Experiment gives FeSO4 (2p, in transfer film on steel, for S) a core-level binding energy of 168.8 eV.
Experiments find that Pt (4s, for Pt) has a core-level binding energy of 725 eV.
Experiments find that CuIn(Se0.7S0.3)2 (film, 2s, for S) has a core-level binding energy of 225.9 eV.
Experiment gives MoSe2 (powder, hexagonal, Mo 3d5/2, C 1s reference 284.8 eV, for Mo) a core-level binding energy of 228.4 eV.
Experiment gives Al (2p, metallic Al in foil with surface oxide, for Al) a core-level binding energy of 72.6 eV.
Experiments find that Cu2O (film, 2p1/2, layer on TiO2 nanorods annealed at 200 C, for Cu) has a core-level binding energy of 952.4 eV.
Experiments find that Zn0.9Co0.1O (film, Zn 2p1/2, nominal composition, sputtered at 30 W, C 1s at 285 eV, for Zn) has a core-level binding energy of 1045.5 eV.
Experiments find that NiO (1s, for O) has a core-level binding energy of 529.6 eV.
Experiment gives YFe2 (3d5/2, relative to Fermi level, for Y) a core-level binding energy of 155.1 eV.
Experiments find that SiC (C 1s, carbide component, as-received wafer, for C) has a core-level binding energy of 283.3 eV.
Experiment gives Si (L2,3 (2p), for Si) a core-level binding energy of 99.2 eV.
Experiments find that Cr2O3 (1s, for O) has a core-level binding energy of 531.5 eV.
Experiment gives Na2SO4 (2p, for S) a core-level binding energy of 169 eV.
Experiments find that RbF (4s, for Rb) has a core-level binding energy of 29 eV.
Experiment gives Mg (2s, for Mg) a core-level binding energy of 88.55 eV.
Experiments find that SiO2 (powder, O 1s, for O) has a core-level binding energy of 531.7 eV.
Experiment gives SnF4 (Sn 4d, referenced to Au 4f5/2 at 87.0 eV, for Sn) a core-level binding energy of 27 eV.
Experiments find that Cu2S (2p3/2, for Cu) has a core-level binding energy of 932.5 eV.
Experiments find that Y0.90Ca0.10MnO3 (2p3/2, C 1s at 284.8 eV, for Ca) has a core-level binding energy of 347.3 eV.
Experiment gives Zn0.9Co0.1O (film, Co 2p3/2, nominal target composition, for Co) a core-level binding energy of 781.3 eV.
Experiments find that Yb2O3 (O 1s, average of database entries, for O) has a core-level binding energy of 530.7 eV.
Experiment gives Ga (3s, relative to Fermi level, for Ga) a core-level binding energy of 159.5 eV.
Experiments find that Ni81Fe19 (film, Fe 2p3/2, at interface with AlN, for Fe) has a core-level binding energy of 707 eV.
Experiments find that Zn (3p3/2, for Zn) has a core-level binding energy of 88.5 eV.
Experiments find that Si (2p, p-type, relative to Fermi level, for Si) has a core-level binding energy of 98.9 eV.
Experiments find that CaSiO3 (wollastonite, 2p, for Si) has a core-level binding energy of 102.36 eV.
Experiments find that SiO2 (amorphous, film, 2p, Si4+ state, 2 nm natural oxide between TiO2 and Si, for Si) has a core-level binding energy of 102.8 eV.
Experiment gives Nd (4d5/2, for Nd) a core-level binding energy of 121 eV.
Experiments find that Ge (3s, for Ge) has a core-level binding energy of 181 eV.
Experiments find that MoO3 (powder, α, orthorhombic, 3d5/2, for Mo, 298 K) has a core-level binding energy of 232.88 eV.
Experiment gives Se (Se 3d5/2, grey crystalline, electrodeposited, for Se) a core-level binding energy of 55.5 eV.
Experiment gives CuSbS2 (chalcostibite, 2p3/2, first S site doublet (S1), sample without thermal treatment, after surface cleaning, for S) a core-level binding energy of 161.17 eV.